Laboratory data

- BaTiO3 (tetragonal, multidomain, [111] poled, domain size over 50 um, electric field after low uniaxial stress, along [111]): piezoelectric coefficient d31 (experimental) -136 pC/N